Reported measurements

Si3N4 (ceramic, typical sintered body) was studied experimentally, and its linear thermal expansion coefficient equals 3 10⁻⁶/K.
Na4Zr2Si3O12 (NaSICON, along a, 298 to 893 K) was studied experimentally, and its linear thermal expansion coefficient equals 0 10⁻⁶/K.
SiO2 (amorphous, melt-cast glass, mean over range, 73 to 373 K) was studied experimentally, and its linear thermal expansion coefficient equals 0.5 10⁻⁶/K.
Mg (P63/mmc, hcp, 293 to 373 K) was studied experimentally, and its linear thermal expansion coefficient equals 26 10⁻⁶/K.